Experimental results

- Mg12YZn (14H LPSO, 14-layer stacking period, precipitate in directionally solidified Mg-Zn-Y alloy): unit cell (experimental) c = 36.5 Å
- BaUF6 (LaF3 type): unit cell (experimental) a = 7.4 Å, c = 7.48 Å
- NH4ClO4 (H0_5 type, 528 K): unit cell (experimental) a = 7.67 Å
- V3Ga (Pm-3n, A15): unit cell (experimental) a = 4.82 Å
- Tl2Mo15Se19 (R-3c): unit cell (experimental) a = 9.8 Å, c = 58.23 Å
- CdAl2S4 (I-4): unit cell (experimental) a = 5.56 Å, c = 10.3 Å
- RaSe (Fm-3m): unit cell (experimental) a = 6.8 Å
- Sm2O3 (monoclinic B-type): unit cell (experimental) a = 14.22 Å, b = 3.65 Å, c = 8.91 Å
- AgSbO3 (Fd-3m, cubic): unit cell (experimental) a = 10.23 Å
- NdNiGa2 (NdNiGa2 type): unit cell (experimental) a = 4.19 Å, b = 17.56 Å, c = 4.13 Å
- Ta3B4 (D7b): unit cell (experimental) a = 3.3 Å, b = 14 Å, c = 3.14 Å
- Pb3Sb8S15 (fülöppite): unit cell (experimental) a = 13.44 Å
- CdNH4P3O9 (P-6c2, benitoite type): unit cell (experimental) a = 6.87 Å, c = 10.23 Å
- Zr4C2S2 (P63/mmc, hexagonal): unit cell (experimental) a = 3.4 Å, c = 12.11 Å
- Li3AlAs2 (orthorhombic CaF2 superstructure): unit cell (experimental) a = 11.87 Å, b = 11.98 Å, c = 12.11 Å
- Gd3(BO3)2F3 (powder, synthesised at ambient pressure): unit cell (experimental) a = 12.53 Å, b = 6.24 Å, c = 8.36 Å